As measured, Si (along [111], 298 K) is found to have a Young's modulus of 187 GPa. ZrO2 (ceramic, sintered) was studied experimentally, and its Young's modulus equals 150 GPa.